Laboratory data

According to lab measurements, Mg2Th (Fd-3m, C15, phase stable at and above 800 C) has a unit cell of a = 8.57 Å. In the laboratory, TaSe2 (P63/mmc, 2H) shows a unit cell of a = 3.43 Å. According to lab measurements, SrSnO3 (orthorhombic perovskite (GdFeO3 type)) has a unit cell of a = 5.71 Å, b = 5.71 Å, c = 8.06 Å. In the laboratory, Cs8(UO2)4(WO4)4(WO5)2 (monoclinic) shows a unit cell of a = 11.25 Å, b = 13.81 Å, c = 25.73 Å. According to lab measurements, U(BO3)2 has a unit cell of a = 12.5 Å, b = 4.18 Å, c = 10.45 Å. According to lab measurements, Ca(UO2)2(SiO3OH)2(H2O)5 (uranophane) has a unit cell of a = 15.97 Å, b = 7.07 Å, c = 6.68 Å. According to lab measurements, Bi2Sr1.4La0.6Nb2MnO12 (I4/mmm, Aurivillius) has a unit cell of a = 3.9 Å, c = 32.81 Å. In the laboratory, FeZn7 (δ, hexagonal) shows a unit cell of a = 12.8 Å, c = 57.7 Å.